Laboratory data

| formula | elastic constant C44 [GPa], experimental |
|---|---|
| Au (Fm-3m, fcc, 298 K) | 42.3 |
| Li (155 K) | 10 |